## Mn3N2 (293 K)
Measured results
heat capacity: 29.1 cal/(mol K)

## Na2B4O7(H2O)10 (crystalline, mean over temperature range, 292 to 323 K)
Measured results
heat capacity: 147 cal/(mol K)

## Fe2O3 (298 K)
Measured results
heat capacity: 25.4 cal/(mol K)

## TlF (298 K)
Measured results
heat capacity: 13.09 cal/(mol K)

## AlAs (298 K)
Measured results
heat capacity: 10.95 cal/(mol K)

## PbCO3 (286 to 320 K)
Measured results
heat capacity: 21.1 cal/(mol K)

## In (tetragonal, 293 K)
Measured results
heat capacity: 6.39 cal/(mol K)

## CoF3
Measured results
heat capacity: 21.94 cal/(mol K)

## Cr(NO3)3(H2O)9 (298 K)
Measured results
heat capacity: 109.2 cal/(mol K)

## CuS (298 K)
Measured results
heat capacity: 12 cal/(mol K)

## SrI2(H2O)6 (mean over temperature range, 275 to 334 K)
Measured results
heat capacity: 84.9 cal/(mol K)

## Ce (293 K)
Measured results
heat capacity: 6.84 cal/(mol K)